Measured properties

Task: give the experimental result for Cr (bcc, annealed, electrodeposited, 293 K).
Answer: resistivity 13 μΩ cm

Q: What resistivity has been measured for Tl (polycrystal, 573.2 K)?
A: 38 μΩ cm.

Q: What resistivity has been measured for In (electrical conductivity, 298 K)?
A: 9 μΩ cm.

Q: What resistivity has been measured for Fe0.914Si0.086 (polycrystal, 4.5 wt% Si, rapidly quenched ribbon, cold rolled and annealed at 1150 C)?
A: 62 μΩ cm.

Q: What resistivity has been measured for Ho (hexagonal close packed, 298 K)?
A: 87 μΩ cm.

Q: What resistivity has been measured for TiN (face-centred cubic, 298 K)?
A: 25 μΩ cm.

Q: What resistivity has been measured for FeCo (298 K)?
A: 7 μΩ cm.

Task: give the experimental result for Rb (heading says room temperature, text says near 0 C).
Answer: resistivity 12 μΩ cm

Q: What resistivity has been measured for W (1200 K)?
A: 31 μΩ cm.

Task: give the experimental result for Pd.
Answer: resistivity 11 μΩ cm

Q: What resistivity has been measured for Zr (residual resistivity subtracted, 295 K)?
A: 42 μΩ cm.

Q: What resistivity has been measured for Mg (hexagonal, electrical conductivity, along c, 273 K)?
A: 3.5 μΩ cm.

Task: give the experimental result for Bi (conductivity, 273 K).
Answer: resistivity 108 μΩ cm

Task: give the experimental result for Hg (solid, in the basal plane, 85.65 K).
Answer: resistivity 7.4 μΩ cm

Q: What resistivity has been measured for CeS (cubic, 293 K)?
A: 60 μΩ cm.

Q: What resistivity has been measured for Au (given as conductivity)?
A: 2.1 μΩ cm.